Values from experiment

| composition | heat of fusion [kJ/mol], lab-measured |
|---|---|
| TlNO2 | 6.9 |
| SiCl4 (cubic) | 7.7 |
| Mg (hcp) | 8.7 |
| Al2O3 | 113 |
| K2SO4 (P-3m1, trigonal) | 36.64 |
| PbBi2Te4 | 154 |
| Si | 50.3 |
| WO3 | 73.4 |
| VSi2 (hexagonal) | 152.7 |
| Bi | 11.38 |
| Si | 47.28 |
| Ti | 15.45 |
| PbSiO3 (β) | 26.024 |
| I2 | 15.52 |
| Tm | 18.2 |
| H2Se (cubic) | 2.51 |